Reported measurements

| formula | hyperfine field [T], lab-measured |
|---|---|
| SrFe12O19 (P63/mmc, powder, magnetoplumbite, 2b site, for Fe, 298 K) | 40.9 |
| CoFe2O4 (Fd-3m, spinel, B site average, for Fe) | 48.4 |
| Li0.37Zn0.2Ni0.06Fe2.37O4 (Fd-3m, spinel, octahedral B site, for Fe) | 40.7 |
| Fe3O4 (magnetite, Fe3+ A site, average field, for Fe, 298 K) | 49 |
| Lu2Fe14B (16k2 site, for Fe, 298 K) | 24.6 |
| Co (fcc, for Co, 0 K) | 21.73 |
| FeOOH (Pnma, goethite, very high crystallinity, for Fe, 298 K) | 38.1 |
| FeF2 (for Fe, 4.2 K) | 33 |
| Fe (dilute Sb-122 impurity implanted in Fe, for Sb) | 23.4 |
| HgCr2Se4 (Fd-3m, spinel, C (anion) site, for Se, 4.2 K) | 9.17 |
| FeOOH (δ' (feroxyhite), octahedral Fe3+, for Fe, 298 K) | 44.8 |
| SrFe12O19 (M-type hexaferrite, 2a octahedral site, for Fe, 298 K) | 50.6 |